Task: give the experimental result for Ag3AsS3 (proustite).
Answer: elastic constant C44 9.12 GPa

Q: What elastic constant C44 has been measured for Ni (low reliability, 300 K)?
A: 123.5 GPa.

Q: What elastic constant C44 has been measured for Mg (hexagonal, isothermal, 293 K)?
A: 16.6 GPa.

Q: What elastic constant C44 has been measured for FeCl3C6.87 (stage 1 graphite intercalation compound, from HOPG)?
A: 1.5 GPa.

Q: What elastic constant C44 has been measured for Mg (hcp)?
A: 16.8 GPa.

Q: What elastic constant C44 has been measured for Mg0.75Fe0.36Al1.90O4 (pleonaste, spinel, 298 K)?
A: 143.5 GPa.

Task: give the experimental result for W (cubic, adiabatic, 298 K).
Answer: elastic constant C44 161 GPa

Task: give the experimental result for KAl3Si3O10(OH)2 (muscovite, 298 K).
Answer: elastic constant C44 16 GPa

Task: give the experimental result for CdSe.
Answer: elastic constant C44 13.2 GPa

Task: give the experimental result for Fe3O4 (magnetite, spinel, 298 K).
Answer: elastic constant C44 95.5 GPa

Q: What elastic constant C44 has been measured for UPt3 (P63/mmc, hexagonal, 300 K)?
A: 37.9 GPa.

Task: give the experimental result for TiC (Fm-3m, halite).
Answer: elastic constant C44 178 GPa

Task: give the experimental result for Ta (cubic, 298 K).
Answer: elastic constant C44 82.55 GPa

Task: give the experimental result for Ag (Fm-3m, fcc, adiabatic, 298 K).
Answer: elastic constant C44 45.4 GPa

Q: What elastic constant C44 has been measured for MgAl7O11.5 (Fd-3m, spinel, 298 K)?
A: 157 GPa.

Q: What elastic constant C44 has been measured for SiO2 (α-quartz, 293 K)?
A: 58.18 GPa.

Q: What elastic constant C44 has been measured for CsBr (adiabatic, 77 K)?
A: 9.72 GPa.

Task: give the experimental result for U.
Answer: elastic constant C44 124 GPa

Q: What elastic constant C44 has been measured for Ho (300 K)?
A: 26.1 GPa.

Q: What elastic constant C44 has been measured for NH4Cl (solid, 155 K)?
A: 12.32 GPa.

Q: What elastic constant C44 has been measured for NaCl (Fm-3m, halite, 298 K)?
A: 12.8 GPa.

Q: What elastic constant C44 has been measured for FeS2 (pyrite, 301 K)?
A: 106.8 GPa.

Task: give the experimental result for W (cubic, 1473 K).
Answer: elastic constant C44 145.49 GPa

Q: What elastic constant C44 has been measured for La3Ga5SiO14 (langasite)?
A: 53.56 GPa.